Values from experiment

- Pu (atomisation enthalpy at 298 K, 298 K): cohesive energy (measured) 364 kJ/mol
- Ir (enthalpy of sublimation at 25 C, 298 K): cohesive energy (measured) 690 kJ/mol
- Rb (Im-3m, A2 (bcc), enthalpy of atomisation): cohesive energy (measured) 80.9 kJ/mol
- Ge (enthalpy of atomisation at 298.15 K, 298.15 K): cohesive energy (measured) 376.6 kJ/mol
- Au (ccp, heat of atomization at 298 K, 298 K): cohesive energy (measured) 368 kJ/mol
- Mo (standard atomisation enthalpy at 298 K, 298.15 K): cohesive energy (measured) 650.6 kJ/mol
- Sb (heat of atomization at 25 C, 298 K): cohesive energy (measured) 264 kJ/mol
- V (atomisation enthalpy at 298.15 K, 298.15 K): cohesive energy (measured) 517 kJ/mol
- SnO (standard enthalpy of atomisation at 298 K, 298 K): cohesive energy (measured) 837.1 kJ/mol
- Po (atomisation enthalpy at 298.15 K, 298 K): cohesive energy (measured) 146 kJ/mol
- Cr (enthalpy of atomisation at 298 K, 298 K): cohesive energy (measured) 397.1 kJ/mol
- Ba (sublimation enthalpy to monatomic gas at 298.15 K, 298.15 K): cohesive energy (measured) 179.1 kJ/mol
- Cs (enthalpy of atomization): cohesive energy (measured) 79 kJ/mol
- La (sublimation enthalpy): cohesive energy (measured) 430 kJ/mol
- K (enthalpy of atomization at 298 K, 298 K): cohesive energy (measured) 89.5 kJ/mol
- SiC (β, 0 K): cohesive energy (measured) 1227 kJ/mol